When BaTiO3 (ceramic, poled, short-circuit, nu21, derived from measured elastic constants, in the basal plane) is measured, the Poisson's ratio is 0.305. When Si3N4 (amorphous, film, LPCVD, approximate) is measured, the Poisson's ratio is 0.27. Researchers measured Zr2WP2O12 (ceramic, about 97% dense, sintered with MgO additive) and found that its Poisson's ratio is 0.25. When YS (Fm-3m, NaCl type, transverse strain along [001], along [110]) is measured, the Poisson's ratio is 0.033.